{"formula": "Mg(OH)2 (P-3m1, brucite, 298 K)", "source": "experimental", "standard entropy [cal/(mol K)]": 15}
{"formula": "NaAlSi2O6(H2O) (analcite, 298 K)", "source": "experimental", "standard entropy [cal/(mol K)]": 56}
{"formula": "Ho (298.15 K)", "source": "experimental", "standard entropy [cal/(mol K)]": 18}
{"formula": "Al2SiO5 (andalusite, 298 K)", "source": "experimental", "standard entropy [cal/(mol K)]": 22}
{"formula": "KCl (sylvite, 298 K)", "source": "experimental", "standard entropy [cal/(mol K)]": 20}
{"formula": "SrBr2 (298.15 K)", "source": "experimental", "standard entropy [cal/(mol K)]": 34}
{"formula": "Na2SO4 (V, orthorhombic, 298.15 K)", "source": "experimental", "standard entropy [cal/(mol K)]": 36}
{"formula": "Co (P63/mmc, Mg type, 298 K)", "source": "experimental", "standard entropy [cal/(mol K)]": 7.2}
{"formula": "As (gray metal, 298 K)", "source": "experimental", "standard entropy [cal/(mol K)]": 8.4}
{"formula": "Ta (298 K)", "source": "experimental", "standard entropy [cal/(mol K)]": 9.4}
{"formula": "TaC0.99 (298 K)", "source": "experimental", "standard entropy [cal/(mol K)]": 10}
{"formula": "As (α, gray, metallic, 298 K)", "source": "experimental", "standard entropy [cal/(mol K)]": 8.4}
{"formula": "NbFe2 (298 K)", "source": "experimental", "standard entropy [cal/(mol K)]": 24}
{"formula": "CuMg2 (298 K)", "source": "experimental", "standard entropy [cal/(mol K)]": 22}
{"formula": "MnO (rock-salt, 298 K)", "source": "experimental", "standard entropy [cal/(mol K)]": 14}
{"formula": "P (black, 298 K)", "source": "experimental", "standard entropy [cal/(mol K)]": 5.3}